Measured properties

When CuCl (F-43m, γ, cubic ZnS type, for Cu) is measured, the Frenkel pair formation energy is 1.11 eV.

When AgCl (for Ag) is measured, the Frenkel pair formation energy is 1.47 eV.

Researchers measured UO2 and found that its Frenkel pair formation energy is 3.4 eV.

When AgBr (cation Frenkel defect, enthalpy, for Ag) is measured, the Frenkel pair formation energy is 1.07 eV.

Researchers measured AgCl (Fm-3m, rocksalt, Debye-Hückel defect interactions included, for Ag) and found that its Frenkel pair formation energy is 1.44 eV.

When AgCl (cation Frenkel defect formation enthalpy, for Ag) is measured, the Frenkel pair formation energy is 1.45 eV.

Researchers measured SrF2 (anion Frenkel enthalpy, for F) and found that its Frenkel pair formation energy is 2.05 eV.

Researchers measured PbF2 (β, for F) and found that its Frenkel pair formation energy is 1.07 eV.